Reported measurements

As measured, CdTlP3O9 (P-6c2, benitoite type) is found to have a unit cell of a = 6.845 Å, c = 10.154 Å.
GdBaCo2O5.39 (orthorhombic Pmmm, 380 K) was studied experimentally, and its unit cell equals a = 3.876 Å, b = 7.834 Å, c = 7.559 Å.
SiC (R3m, 141R) was studied experimentally, and its unit cell equals a = 3.073 Å, c = 354.33 Å.
CaRuO3 (GdFeO3 type) was studied experimentally, and its unit cell equals a = 5.36 Å, b = 5.53 Å, c = 7.67 Å.
Ba3.75Pr9.5Ti18O54 (subcell, c not doubled) was studied experimentally, and its unit cell equals a = 22.36 Å, b = 12.181 Å, c = 3.832 Å.
K3Nd(VO4)2 was studied experimentally, and its unit cell equals a = 7.555 Å, b = 5.926 Å, c = 9.161 Å.
As measured, CdSe0.55Te0.45 (F-43m, powder, sphalerite) is found to have a unit cell of a = 6.28 Å.
As measured, KMg3(AlSi3O10)(OH)2 (phlogopite 1M, 298 K) is found to have a unit cell of a = 5.314 Å, b = 9.204 Å, c = 10.314 Å.
As measured, Ba(VO2)(PO4) is found to have a unit cell of a = 5.616 Å, b = 10.062 Å, c = 8.727 Å.
As measured, Nb2N (hexagonal) is found to have a unit cell of a = 3.058 Å.
As measured, Be3Al2Si6O18 (P6/mcc, beryl) is found to have a unit cell of a = 9.217 Å, c = 9.192 Å.
As measured, ZnTe (F-43m, sphalerite) is found to have a unit cell of a = 6.108 Å.
As measured, TaC0.03 (α, cubic) is found to have a unit cell of a = 3.305 Å.
As measured, CeRuSi3 (I4mm, BaNiSn3 type) is found to have a unit cell of a = 4.216 Å, c = 9.927 Å.
Ti5Si3 (hexagonal) was studied experimentally, and its unit cell equals a = 7.44 Å, c = 5.13 Å.
As measured, Ag2IF (monoclinic, monoclinic angle given as alpha = 86.5 deg) is found to have a unit cell of a = 4.72 Å, b = 7.66 Å, c = 6.36 Å.
As measured, Co3C (orthorhombic) is found to have a unit cell of a = 4.483 Å, b = 5.033 Å, c = 6.731 Å.
As measured, Ho5B2C5 (tetragonal) is found to have a unit cell of a = 8.034 Å, c = 10.81 Å.
As measured, CeSi2 (I41/amd, β, α-ThSi2 type) is found to have a unit cell of c = 13.88 Å.
As measured, Ca3Fe2Si3O12 (Ia-3d, andradite garnet, 100 K) is found to have a unit cell of a = 12.051 Å.
ZrScW2PO12 (orthorhombic, 298 K) was studied experimentally, and its unit cell equals a = 9.433 Å, b = 12.905 Å, c = 9.318 Å.
As measured, Pb3La(PO4)3 (I-43d, powder, eulytite) is found to have a unit cell of a = 10.347 Å.
Mn (gamma, face-centred tetragonal cell) was studied experimentally, and its unit cell equals a = 3.767 Å.
Zn (hexagonal) was studied experimentally, and its unit cell equals a = 2.665 Å, c = 4.946 Å.
Ca0.8Sr0.2AlSiN3 (orthorhombic) was studied experimentally, and its unit cell equals b = 5.667 Å.
Ti0.951Ga0.049 (P63/mmc, cph (αTi)) was studied experimentally, and its unit cell equals a = 2.939 Å, c = 4.677 Å.
CaClOH (P63mc, powder) was studied experimentally, and its unit cell equals a = 3.864 Å, c = 9.904 Å.
NbN0.91 (Fm-3m, B1) was studied experimentally, and its unit cell equals a = 4.391 Å.
Bi2Te3 (R-3m, rhombohedral, 298 K) was studied experimentally, and its unit cell equals a = 4.384 Å, c = 30.482 Å.
Zr (P63/mmc, hcp, 292 K) was studied experimentally, and its unit cell equals a = 3.233 Å.
YBa2Cu3O7 (slightly oxygen deficient) was studied experimentally, and its unit cell equals a = 3.824 Å, b = 3.887 Å, c = 11.657 Å.
GaNb3 (Pm-3n, A15) was studied experimentally, and its unit cell equals a = 5.171 Å.